Experiments find that B (rhombohedral) has a melting point of 2080 °C.